## Tm (P63/mmc, α, hcp (Mg type), mean over the 12 near neighbours, for Tm-Tm, 298 K)
Measured results
bond length: 3.49 Å